composition, source, unit cell
"Pu3In (Pm-3m, powder, AuCu3 type, incompletely ordered)", experimental, a = 4.703 Å
"SmN (Fm-3m, NaCl type)", experimental, a = 5.049 Å